{"formula": "PtF4(BrF3)2", "source": "experimental", "melting point [°C]": 136}
{"formula": "Ta2O5 (α, tetragonal)", "source": "experimental", "melting point [°C]": 1887}
{"formula": "Ir", "source": "experimental", "melting point [°C]": 2444}
{"formula": "BN (hexagonal (α))", "source": "experimental", "melting point [°C]": 3270}
{"formula": "KEr4Cl13 (incongruent)", "source": "experimental", "melting point [°C]": 547}
{"formula": "CuGaTe2", "source": "experimental", "melting point [°C]": 872}
{"formula": "Cu2S (Fm-3m, α, antifluorite)", "source": "experimental", "melting point [°C]": 1130}
{"formula": "Ti (β, bcc)", "source": "experimental", "melting point [°C]": 1670}
{"formula": "AuBr3 (melt decomposes)", "source": "experimental", "melting point [°C]": 160}
{"formula": "AlNa(SO4)2(H2O)12", "source": "experimental", "melting point [°C]": 61}
{"formula": "ZrB2 (hexagonal, approximate)", "source": "experimental", "melting point [°C]": 3200}
{"formula": "CuNdPbS3 (orthorhombic, incongruent)", "source": "experimental", "melting point [°C]": 1002}